Laboratory data

NaO2 (Fm-3m, I (NaCl type, disordered), per O2- ion, Curie-Weiss fit in phase I, for O) by measurement -> effective paramagnetic moment 2 μB
SrCr8Ga4O19 (ceramic, approximate, same value given for whole SrGa12-xCrxO19 series, for Cr) by measurement -> effective paramagnetic moment 4 μB
GdC82 (powder, endohedral metallofullerene Gd@C82, Curie-Weiss, per Gd@C82 unit, for Gd) by measurement -> effective paramagnetic moment 6.9 μB
UCd11 (for U) by measurement -> effective paramagnetic moment 3.5 μB
EuCu2P2 (I4/mmm, ThCr2Si2 type, about 13% Cu-deficient sample, for Eu) by measurement -> effective paramagnetic moment 7.7 μB
HoPtSn (P-62m, Fe2P type, for Ho) by measurement -> effective paramagnetic moment 11 μB
Co(NH4)2(SO4)2(H2O)6 (Tutton salt, for Co, along principal axis 1, 84.7 K) by measurement -> effective paramagnetic moment 5.4 μB
Co (for Co) by measurement -> effective paramagnetic moment 3.1 μB
Y0.99Er0.01Rh4B4 (for Er) by measurement -> effective paramagnetic moment 11 μB
Ce20La60Ru20 (amorphous, film, approximate, Curie-Weiss fit, for Ce) by measurement -> effective paramagnetic moment 1.5 μB
NdRhIn5 (tetragonal, for Nd, along [001]) by measurement -> effective paramagnetic moment 3.5 μB
MnWO4 (for Mn) by measurement -> effective paramagnetic moment 5.8 μB
SmBr2 (for Sm, 300 K) by measurement -> effective paramagnetic moment 3.6 μB
Ho0.6Y0.4Rh2Si2 (polycrystal, for Ho) by measurement -> effective paramagnetic moment 11 μB
KMn0.74Ni0.26F3 (average over Mn and Ni) by measurement -> effective paramagnetic moment 5.4 μB
Nd (for Nd) by measurement -> effective paramagnetic moment 3.7 μB
BaTbO3 (perovskite, for Tb) by measurement -> effective paramagnetic moment 7.8 μB
PaCl4 (body-centred tetragonal, for Pa) by measurement -> effective paramagnetic moment 1 μB
Pt0.999Mn0.001 (dilute spin glass alloy, Curie-Weiss fit above freezing temperature, for Mn) by measurement -> effective paramagnetic moment 6.4 μB
SmIr4B4 (P42/n, NdCo4B4 type, for Sm, 298 K) by measurement -> effective paramagnetic moment 1.8 μB
UBe13 (Fm-3c, NaZn13 type, one of two Curie-Weiss regions, break at 200 K, for U) by measurement -> effective paramagnetic moment 3 μB
PuSb (NaCl type, for Pu) by measurement -> effective paramagnetic moment 1 μB
FeGe2 (I4/mcm, δ, C16 (CuAl2 type), for Fe) by measurement -> effective paramagnetic moment 2.4 μB
CeMgZn2 (Fm-3m, polycrystal, Heusler-type cubic, fit above 100 K, for Ce) by measurement -> effective paramagnetic moment 2.8 μB